{"formula": "CaCO3 (R-3c, calcite, 298 K)", "source": "measured", "elastic constant C33 [GPa]": 79.6}